Measured properties

C (graphite, 298 K) was studied experimentally, and its density equals 2.3 g/cm³.
GaN (F-43m, zincblende) was studied experimentally, and its density equals 6.1 g/cm³.
NiCl2(H2O)4 (monoclinic, 295 K) was studied experimentally, and its density equals 2.2 g/cm³.
Rb10(H2O)20Cd4Te(SnTe4)4 (calculated from X-ray cell, 203 K) was studied experimentally, and its density equals 3.4 g/cm³.